{"formula": "CaSO4 (298 K)", "source": "lab-measured", "formation enthalpy [kJ/mol]": -1417}
{"formula": "MnSO4(H2O)5 (298 K)", "source": "lab-measured", "formation enthalpy [kJ/mol]": -2553}
{"formula": "P4S3 (Pnma, 298 K)", "source": "lab-measured", "formation enthalpy [kJ/mol]": -224.2}
{"formula": "PbI2 (298 K)", "source": "lab-measured", "formation enthalpy [kJ/mol]": -175.48}
{"formula": "MnSO4 (orthorhombic, 298 K)", "source": "lab-measured", "formation enthalpy [kJ/mol]": -1066.1}
{"formula": "As2O5 (298 K)", "source": "lab-measured", "formation enthalpy [kJ/mol]": -918}
{"formula": "KMnO4 (298 K)", "source": "lab-measured", "formation enthalpy [kJ/mol]": -813}
{"formula": "UO2.86(H2O)0.5 (298.15 K)", "source": "lab-measured", "formation enthalpy [kJ/mol]": -1367}